Reported measurements

compound, source, refractive index
"AlBr3(H2O)6 (at 589 nm, in the basal plane)", experimental, 1.605